Measured properties

Pb14.6Sb14.4O0.2S36 (chovanite, monoclinic) | measured | unit cell c = 34.235 Å
Ga2Sn2S5 (orthorhombic) | measured | unit cell a = 12.419 Å
CaAl3(PO4)(PO3OH)(OH)6 (crandallite, hexagonal axes) | measured | unit cell a = 7.007 Å
Ba10(CrO4)6Cl2 (P63/m, apatite) | measured | unit cell a = 10.5 Å
Er2SiO5 (RE2[SiO4]O structure type B, B2/b setting, unique axis c) | measured | unit cell a = 14.32 Å, b = 10.35 Å, c = 6.69 Å
B12Si3 | measured | unit cell a = 6.33 Å, c = 12.736 Å
Al2O3 (α) | measured | unit cell a = 4.758 Å, c = 12.991 Å
Co3O4 (cubic) | measured | unit cell a = 8.11 Å
(NH4)Fe(SO4)2(H2O)12 (Pa-3, lonecreekite) | measured | unit cell a = 12.318 Å
YIn3S6 (orthorhombic) | measured | unit cell a = 3.94 Å, b = 11.65 Å, c = 21.16 Å
CuGa2 (θ, tetragonal) | measured | unit cell a = 2.83 Å, c = 5.839 Å
K2SnS3(H2O)2 (orthorhombic) | measured | unit cell a = 6.429 Å, b = 15.621 Å, c = 10.569 Å
Fe3C (cementite) | measured | unit cell a = 4.514 Å, b = 5.08 Å, c = 6.734 Å
Li2U3O10 (monoclinic) | measured | unit cell a = 6.821 Å, b = 18.91 Å, c = 7.3 Å
Cr2N (hexagonal) | measured | unit cell a = 4.796 Å, c = 4.47 Å
CuSc (Pm-3m, CsCl type, 298 K) | measured | unit cell a = 3.256 Å